Experiment gives NbSi2 (P6222, at 590.4 nm, C40, in the basal plane) a refractive index of 4.249.